Experimental results

Measurements on HIO3 (298.15 K) yield a formation enthalpy of -239 kJ/mol. By experiment, one obtains for SiO2 (tridymite, 298 K) a formation enthalpy of -907 kJ/mol. Measurements on Ni3C (298 K) yield a formation enthalpy of 38 kJ/mol. By experiment, one obtains for VCl2 (hexagonal, 298 K) a formation enthalpy of -462 kJ/mol. By experiment, one obtains for (NH4)2HPO4 (298 K) a formation enthalpy of -1570 kJ/mol. Measurements on CaWO4 yield a formation enthalpy of -1640 kJ/mol. Measurements on CuCl (zincblende, 298 K) yield a formation enthalpy of -135 kJ/mol. Measurements on HoI3 (hexagonal) yield a formation enthalpy of -598 kJ/mol. By experiment, one obtains for SeO2 a formation enthalpy of -224 kJ/mol. By experiment, one obtains for K2O3 (298 K) a formation enthalpy of -561 kJ/mol. By experiment, one obtains for FeOOH (goethite, 298.15 K) a formation enthalpy of -562 kJ/mol. Measurements on As (β, 298 K) yield a formation enthalpy of 4 kJ/mol. By experiment, one obtains for UTeO5 (third-law analysis using estimated entropy and heat capacity, 298 K) a formation enthalpy of -1610 kJ/mol. By experiment, one obtains for V6O13 (298 K) a formation enthalpy of -4460 kJ/mol. By experiment, one obtains for Cr2N (hexagonal, 298 K) a formation enthalpy of -114 kJ/mol. By experiment, one obtains for Fe2O3 (hematite, 298 K) a formation enthalpy of -824 kJ/mol. By experiment, one obtains for SrSO4 a formation enthalpy of -1460 kJ/mol. Measurements on MoO3 (298 K) yield a formation enthalpy of -756 kJ/mol. By experiment, one obtains for PbBr2 (298 K) a formation enthalpy of -279 kJ/mol. By experiment, one obtains for AlI3 a formation enthalpy of -280 kJ/mol. Measurements on Cr5B3 (tetragonal, 298 K) yield a formation enthalpy of -249 kJ/mol. Measurements on Ti5Si3 (298 K) yield a formation enthalpy of -580 kJ/mol. By experiment, one obtains for Na2CO3 (298.15 K) a formation enthalpy of -1130 kJ/mol. Measurements on CoSi (cubic, 298 K) yield a formation enthalpy of -95 kJ/mol. By experiment, one obtains for VO2Cl a formation enthalpy of -777 kJ/mol. By experiment, one obtains for BaN2 a formation enthalpy of -172 kJ/mol. By experiment, one obtains for Mn2O3 (298 K) a formation enthalpy of -971 kJ/mol. Measurements on LaH2 (298 K) yield a formation enthalpy of -208 kJ/mol. By experiment, one obtains for KF (298 K) a formation enthalpy of -570 kJ/mol. By experiment, one obtains for NiAl (Pm-3m) a formation enthalpy of -118 kJ/mol. By experiment, one obtains for SiO2 (quartz, 298 K) a formation enthalpy of -911 kJ/mol. By experiment, one obtains for CuSO4 (298.15 K) a formation enthalpy of -770 kJ/mol.